Measured properties

## Ni0.25Mg0.75Al2O4 (Fd-3m, powder, spinel, quenched from 1273 K, for Ni)
Measured results
effective paramagnetic moment: 3.2 μB

## PrNi2B2C (powder, for Pr)
Measured results
effective paramagnetic moment: 3.1 μB